Measured properties

In the laboratory, ZnO (P63mc, zincite, formed by heating natural sphalerite in air, 948 K) shows a unit cell of a = 3.27 Å, c = 5.226 Å.
According to lab measurements, Sr(Ca0.5Re0.5)O3 (orthorhombic perovskite) has a unit cell of a = 5.76 Å, b = 8.21 Å, c = 5.85 Å.
According to lab measurements, MgH2 has a unit cell of a = 4.517 Å, c = 3.021 Å.
In the laboratory, Nb0.455N0.545 (film, hexagonal) shows a unit cell of a = 5.193 Å, c = 10.38 Å.
In the laboratory, ThSe2.5 (tetragonal) shows a unit cell of a = 5.629 Å, c = 10.764 Å.
In the laboratory, FeAsS (arsenopyrite type, 298 K) shows a unit cell of c = 5.812 Å.
According to lab measurements, Li10Pb3 (D8_1-3) has a unit cell of a = 10.08 Å.
According to lab measurements, PdC0.13 (Pd-C solid solution, highest carbon content) has a unit cell of a = 3.992 Å.
In the laboratory, MoN0.65 (film, hexagonal, oriented on MgO) shows a unit cell of c = 6 Å.
In the laboratory, Al0.5Ga0.5N (film, tensile strained epilayer, 30% relaxed, MOCVD) shows a unit cell of a = 3.188 Å, c = 5.046 Å.
According to lab measurements, Fe (Im-3m, bcc) has a unit cell of a = 2.862 Å.
In the laboratory, DyNiO3 (orthorhombic) shows a unit cell of a = 5.212 Å, b = 5.5 Å, c = 7.445 Å.
In the laboratory, HfMo2O8 (monoclinic high-pressure polymorph, metastable, quenched from 2.15 GPa and 560 C) shows a unit cell of a = 11.414 Å, b = 7.91 Å, c = 7.439 Å.
In the laboratory, Nd (P63/mmc, double hcp, 293 K) shows a unit cell of a = 3.66 Å, c = 11.807 Å.
According to lab measurements, CdB2O4 (tetragonal) has a unit cell of a = 6.206 Å, c = 6.288 Å.
According to lab measurements, (NH4)2MgF4 (I4/mmm, K2NiF4 type) has a unit cell of a = 4.07 Å, c = 13.88 Å.